Experimental results

Experiments find that Ho2O3 (apparent, from Richardson plot) has a work function of 2.3 eV.
Experiments find that TiO2 ((100) face, polished and annealed) has a work function of 5.9 eV.
Experiment gives Nb ((100) face, bcc) a work function of 4 eV.
Experiments find that Mo ((211) face, bcc, clean surface, relative to the tip's average work function) has a work function of 4.6 eV.